Reported measurements

[experimental] Ce0.99La0.01RhIn5 (In(1) site, zero applied field, antiferromagnetically ordered state, for In): hyperfine field = 1.48 kOe
[experimental] CoO (Fe2+ impurity in CoO host, for Fe, 169 K): hyperfine field = 200 kOe
[experimental] Rb2FeF5 (saturation value, all sublattices, for Fe, 0 K): hyperfine field = 430 kOe
[experimental] FeOCl (Pmmn, for Fe, 4.2 K): hyperfine field = 441 kOe
[experimental] FeCl2 (amorphous, film, mean of distribution, extrapolated to 0 K, for Fe, 0 K): hyperfine field = 140 kOe
[experimental] Fe80B20 (amorphous, most probable field, low temperature (80 K or below), for Fe): hyperfine field = 290 kOe
[experimental] Ni2MnSb (Fm-3m, L2_1, approximate rounded value, low temperature, for Sb): hyperfine field = 300 kOe
[experimental] SrFeO3 (perovskite, Fe4+ site, low-temperature saturation value, approximate, for Fe): hyperfine field = 330 kOe
[experimental] Fe (at dilute Rh impurity nuclei (103Rh) in iron, for Rh, 273 K): hyperfine field = 524.65 kOe
[experimental] HoFe2H2 (powder, Fe site with 2 H nearest neighbours, for Fe): hyperfine field = 174 kOe
[experimental] Mn0.98Cu0.02Sb (Mn nuclei in domain walls, for Mn, 300 K): hyperfine field = 215.38 kOe
[experimental] Cu0.2Ni0.8 (at 57Fe probe nuclei, for Fe, 0 K): hyperfine field = 273 kOe
[experimental] Fe3O4 (octahedral Fe2+/Fe3+ site, for Fe, 298 K): hyperfine field = 460 kOe
[experimental] La0.5Ca0.5Mn0.99Sn0.01O3 (ferromagnetic component, field-cooled in 60 kOe applied field, not zero-field value, for Sn, 4.2 K): hyperfine field = 288 kOe
[experimental] MnSb (dilute 57Fe impurity from 57Co decay, for Fe): hyperfine field = 144 kOe
[experimental] FeCl2(H2O)1 (extrapolated to 0 K, for Fe, 0 K): hyperfine field = 251 kOe
[experimental] Fe3Al (site D, for Fe, 0 K): hyperfine field = 334 kOe
[experimental] PrFeO3 (distorted perovskite, extrapolated to 0 K, for Fe, 0 K): hyperfine field = 559 kOe
[experimental] Fe79P5B16 (amorphous, average of field distribution, epsilon1-type short-range order, for Fe, 300 K): hyperfine field = 256 kOe
[experimental] Ho0.40Lu0.60 (low temperature, in 37.2 kOe applied field, for Ho): hyperfine field = 6128 kOe
[experimental] SmIr2 (for Ir, 4.2 K): hyperfine field = 89 kOe
[experimental] LiFeO2 (Fm-3m, α, disordered rock-salt, for Fe, 4 K): hyperfine field = 495 kOe
[experimental] Sm3Fe5O12 (garnet, for Sm, 4.2 K): hyperfine field = 3040 kOe
[experimental] Fe8O8(OH)6(SO4) (schwertmannite, for Fe, 4 K): hyperfine field = 456 kOe